AgBr by measurement -> Schottky defect formation energy 36 kcal/mol
CsCl by measurement -> Schottky defect formation energy 42.9 kcal/mol
KCl by measurement -> Schottky defect formation energy 51 kcal/mol